Experimental results

Task: give the experimental result for Si (deep level of multiply occupiable impurity, for Au).
Answer: defect level above the valence band 0.35 eV

Task: give the experimental result for Cd0.9Mn0.1Te (shallow acceptor, for P).
Answer: defect level above the valence band 0.11 eV

Task: give the experimental result for GaAs (acceptor, As site, approximate, for C).
Answer: defect level above the valence band 0.026 eV

Task: give the experimental result for ZnSe (substitutional Mn, optical threshold, for Mn).
Answer: defect level above the valence band 0.65 eV

Task: give the experimental result for ZnSe (donor (0/+), substitutional on cation site, for Ni).
Answer: defect level above the valence band 0.15 eV

Task: give the experimental result for GaAs (film, acceptor, activation energy, for Fe).
Answer: defect level above the valence band 0.5 eV

Q: What defect level above the valence band has been measured for GaAs (Fe2+ acceptor level, x = 0 end of linear fit to GaAlAs data, for Fe)?
A: 0.516 eV.

Q: What defect level above the valence band has been measured for CdTe (acceptor, Cr2+ to Cr1+, optical ionization energy including lattice relaxation, for Cr)?
A: 1.5 eV.

Task: give the experimental result for CdTe (acceptor, donor on Te site, for Cd vacancy-donor complex (A centre)).
Answer: defect level above the valence band 0.15 eV

Q: What defect level above the valence band has been measured for Si (acceptor, Zn- (first) level, for Zn)?
A: 0.31 eV.

Q: What defect level above the valence band has been measured for ZnSe (acceptor, Cr2+ to Cr1+, optical ionization energy including lattice relaxation, for Cr)?
A: 2.26 eV.

Q: What defect level above the valence band has been measured for InSb (for Zn, 12 K)?
A: 0.01 eV.